{"formula": "W (at 5000 nm, polished, near-normal incidence)", "source": "experimental", "reflectance [%]": 95.3}
{"formula": "CuS (P63/mmc, at 640 nm, covellite, polarised, R1 of the R1-R2 pair)", "source": "experimental", "reflectance [%]": 4.6}